Measured properties

formula & method & diffusion prefactor D0 [cm²/s] \\
\hline
Fe (Fm-3m, γ, 0-1.2% As, for As, 1323 to 1573 K) & experiment & 0.58 \\
MgO (in Ar, for Mg) & experiment & 0.00042 \\
SiO2 (amorphous, hydrogen gas diffusion, for H, 1073 to 1323 K) & experiment & 0.00095 \\
Fe (γ, for N) & experiment & 0.2 \\
Cu2O (oxygen pressure 0.1 Torr, for Cu, 1073 to 1323 K) & experiment & 0.12 \\
TiO2 (P42/mnm, rutile, for Ti, 1173 to 1573 K) & experiment & 0.064 \\
Fe0.904Ni0.096 (for Ni, 1173 to 1473 K) & experiment & 1.4 \\
Co0.785Ti0.215 (polycrystal, Co3Ti, for Co, 1074 to 1323 K) & experiment & 0.043 \\
Fe0.8478Cr0.1522 (polycrystal, α, paramagnetic, for Fe, 999 to 1050 K) & experiment & 0.27 \\
In (for In, 323 to 428 K) & experiment & 1 \\
W (disks of randomly oriented crystals, 99.99% purity, for C, 1773 to 2073 K) & experiment & 0.0034 \\
Fe0.999993Pb0.000007 (for Fe, 1023 to 1163 K) & experiment & 145 \\
Pb0.255Tl0.745 (polycrystal, for Pb, 479 to 596 K) & experiment & 0.69 \\
Fe (Im-3m, α, δ, ferromagnetic state, for Co, 911 to 1041 K) & experiment & 7.2 \\
Ni75.1Al24.9 (Pm-3m, L1_2, for Mo) & experiment & 2300000 \\
Si (intrinsic, for Ga) & experiment & 13 \\
Fe0.882V0.118 (polycrystal, 10.9 wt% V, for V, 1255 to 1511 K) & experiment & 2.2 \\
CoFe (polycrystal, γ, for Co, 1285 to 1437 K) & experiment & 1.3 \\
Al (chemical diffusion, 1.0 at% Ag, for Ag, 773 to 868 K) & experiment & 0.3 \\
HgTe (for In, 473 to 573 K) & experiment & 6e-06 \\
Zr0.98Nb0.02 (for Nb, 1173 to 1523 K) & experiment & 8e-05 \\
Fe (α and δ, chemical diffusion, 1023-1173 K and 1673-1723 K, for S) & experiment & 1.4 \\
Al0.420Fe0.580 (polycrystal, for Co) & experiment & 580 \\
Th (alpha, for Th, 998 to 1140 K) & experiment & 400 \\